composition	density (measured) [kg/m³]
Cu (273 K)	8800
NaClO4(H2O) (298 K)	2020
Cd(OH)2 (Cm, γ, 293 K)	4810
UO2 (2000 K)	10300
Ti0.512Al0.483Cr0.005 (TiAl alloy with 0.5% Cr)	3830
Fe (commercially pure iron)	7870
C (graphite, pyrolytic, 300 K)	2200
Th (theoretical (fully dense), 298 K)	11700